Measured properties

Hg0.775Cd0.225Te (heavy holes, 77 K) by measurement -> hole mobility 450 cm²/(V s)